Reported measurements

Cd(OH)Br (β, β-Zn(OH)Cl type) was studied experimentally, and its unit cell equals a = 6.44 Å, b = 7.325 Å, c = 12.096 Å.
As measured, CoSO4 (powder, low-temperature orthorhombic, NiSO4 type, 298 K) is found to have a unit cell of a = 5.191 Å, b = 7.864 Å, c = 6.516 Å.
CeHo4S7 (monoclinic Y5S7 type) was studied experimentally, and its unit cell equals a = 12.845 Å, b = 3.831 Å, c = 11.635 Å.
LaAu0.35Ga3.65 (I4/mmm, Al4Ba type) was studied experimentally, and its unit cell equals a = 4.405 Å, c = 10.384 Å.
Ho3InS6 (Sm3InS6 type) was studied experimentally, and its unit cell equals a = 16.8 Å, b = 13.765 Å, c = 3.96 Å.
As measured, SnNbSe3 (tetragonal) is found to have a unit cell of a = 4.21 Å, c = 24.54 Å.
As measured, KMnO4 (BaSO4 type) is found to have a unit cell of a = 9.1 Å, b = 5.73 Å, c = 7.39 Å.
As measured, RbVF4 (α, tetragonal, 298 K) is found to have a unit cell of a = 7.596 Å.
As measured, PbTiO3 (tetragonal perovskite) is found to have a unit cell of a = 3.896 Å, c = 4.136 Å.
LiNi0.6Co0.2Mn0.2O2 (powder, LiNiO2 type, fired 560 C then 860 C) was studied experimentally, and its unit cell equals a = 2.866 Å, c = 14.182 Å.
Cu6Hg3As4S12 (R3, aktashite) was studied experimentally, and its unit cell equals a = 13.73 Å, c = 9.329 Å.
As measured, ZrCl3 (β-TiCl3 type) is found to have a unit cell of a = 6.38 Å.
As measured, CoTe (P63/mmc, NiAs type) is found to have a unit cell of a = 3.89 Å, c = 5.36 Å.
As measured, ThSe (Fm-3m, NaCl type) is found to have a unit cell of a = 5.869 Å.
MgAl2O4 (Fd-3m, spinel, heat-treated at 1050 C, inversion 0.38) was studied experimentally, and its unit cell equals a = 8.085 Å.
As measured, TlBa2CaCu2O7 (tetragonal) is found to have a unit cell of a = 3.85 Å, c = 12.75 Å.